Measured properties

Measurements on PbTe (band curvature mass, single valley, longitudinal, 298 K) yield an electron mass of 0.21 m_e.